Reported measurements

formula & method & unit cell \\
\hline
N2 (P213, low-temperature cubic) & experiment & a = 5.67 Å \\
YOF (P4/nmm, γ, tetragonal PbFCl type) & experiment & a = 3.91 Å, c = 5.43 Å \\
GaLa (CrB type) & experiment & a = 4.523 Å, b = 11.587 Å \\
Ca19In8N7 (powder, cubic) & experiment & a = 14.716 Å \\
Cs (Im-3m, bcc, 5 K) & experiment & a = 6.05 Å \\
Tm3Fe5O12 (Ia-3d, garnet, 298 K) & experiment & a = 12.323 Å \\
TlNiSe2 (tetragonal) & experiment & a = 10.201 Å, c = 20.863 Å \\
NdGaO3 (orthorhombic, substrate, 298 K) & experiment & c = 7.73 Å \\
NH4Cl (cF8) & experiment & a = 6.52 Å \\
Cu2HgSiSe4 (orthorhombic) & experiment & a = 7.962 Å, b = 6.823 Å, c = 6.569 Å \\
AuCd (Pm-3m, CsCl type (B2), 670 K) & experiment & a = 3.35 Å \\
LaBO3 (aragonite type) & experiment & a = 8.252 Å, b = 5.872 Å, c = 5.104 Å \\
Se (α, monoclinic, 298 K) & experiment & a = 9.05 Å, b = 9.07 Å, c = 11.61 Å \\
Cr1.5Fe0.2 (Pm-3m, ferchromide) & experiment & a = 2.859 Å \\
K2S3 (triclinic cell) & experiment & a = 6.42 Å, b = 12.4 Å, c = 12.52 Å \\
BaThO3 (perovskite, monoclinic pseudocubic cell, 8 formula units) & experiment & a = 8.985 Å \\
Cs (bcc, 100 K) & experiment & a = 6.05 Å \\
NH4FePO4(H2O) (orthorhombic) & experiment & a = 5.66 Å, b = 4.827 Å, c = 8.819 Å \\
TeF6 (cubic) & experiment & a = 6.33 Å \\
LaBO3 (aragonite) & experiment & a = 5.872 Å, b = 8.257 Å, c = 5.107 Å \\
NaTbO2 (I41/amd, α-LiFeO2 type) & experiment & a = 4.631 Å, c = 10.374 Å \\
Na2KMgAl5Si31O72(H2O)18 (ferrierite) & experiment & a = 18.886 Å, b = 14.182 Å, c = 7.47 Å \\
Tl2CuF4 (I4/mmm, K2NiF4 type) & experiment & a = 4.199 Å, c = 13.66 Å \\
PdCu (cubic) & experiment & a = 3.004 Å \\
TaFeTe4 (α, before annealing) & experiment & b = 3.644 Å \\
TlNCO (I4/mcm, cyanate, tetragonal, 298 K) & experiment & a = 6.39 Å, c = 7.41 Å \\
CuFe2O4 (tetragonal spinel) & experiment & a = 8.22 Å, c = 8.7 Å \\
Gd3Ge1.45Se7 (hexagonal) & experiment & a = 10.325 Å, c = 6.051 Å \\
LiNiO2 (R-3m, hexagonal) & experiment & a = 2.885 Å, c = 14.2 Å \\
TaS2 (trigonal prismatic coordination) & experiment & a = 3.315 Å \\
Pb2Br2CO3 (phosgenite) & experiment & a = 8.36 Å, c = 9.08 Å \\
Ca(BH4)2 (P-4, β) & experiment & a = 6.919 Å, c = 4.347 Å \\